Experimental results

Task: give the experimental result for Ag (polycrystal, fcc).
Answer: shear modulus 26.5 GPa

Task: give the experimental result for C (cubic, quasi-isotropic, 298 K).
Answer: shear modulus 532.23 GPa

Q: What shear modulus has been measured for Mg3.66Al0.68Si3.66O12 (majorite-pyrope garnet, 298 K)?
A: 92 GPa.

Task: give the experimental result for SrF2 (Hill average of single-crystal elastic constants, 260 K).
Answer: shear modulus 34.9 GPa

Task: give the experimental result for Th0.977Ca0.023O1.977 (ceramic, ThO2 + 0.5 wt% CaO, sintered, 1173 K).
Answer: shear modulus 80.6 GPa

Q: What shear modulus has been measured for Pt?
A: 64.2 GPa.

Task: give the experimental result for Al2O3 (ceramic, extrapolated to zero porosity, 298 K).
Answer: shear modulus 165 GPa

Q: What shear modulus has been measured for CaCO3 (calcite)?
A: 34.3 GPa.

Task: give the experimental result for Ag (polycrystal, fcc).
Answer: shear modulus 28 GPa

Task: give the experimental result for Al (99.6% pure, annealed).
Answer: shear modulus 26.48 GPa

Task: give the experimental result for CsBr (Hill average of single-crystal elastic constants, 298 K).
Answer: shear modulus 8.9 GPa

Task: give the experimental result for PbS (Fm-3m, galena).
Answer: shear modulus 27.5 GPa